Measured properties

composition & method & optical gap [eV] \\
\hline
TiO2 (I41/amd, powder, anatase, mixed anatase-rutile powder, diffuse reflectance Tauc plot) & experiment & 3.2 \\
Pr2O3 (occupied 4f to conduction band, optical) & experiment & 3.9 \\
CuGaTe2 (300 K) & experiment & 1.23 \\
Cu3BiS3 (film, reactively sputtered, phase pure) & experiment & 1.4 \\
In2O3 (Ia-3, bixbyite, onset of strong absorption; fundamental gap is smaller and dipole forbidden, optical absorption) & experiment & 3.75 \\
BiTeI (absorption, 295 K) & experiment & 0.39 \\
VO2 (monoclinic, semiconducting phase, just below the 340 K transition, optical measurements) & experiment & 0.62 \\
Bi2S3 (film, RF-sputtered at 300 C, Tauc plot) & experiment & 1.26 \\
Ta2O5 (amorphous, film, Tauc-Lorentz gap, sputtered with substrate bias, spectroscopic ellipsometry) & experiment & 4.2 \\
GaTe (film, optical absorption, 298 K) & experiment & 1.42 \\
SnO2 (tetragonal, along c, 298 K) & experiment & 4.1 \\
Si (amorphous, film, CVD at 550 C, Tauc plot) & experiment & 1.44 \\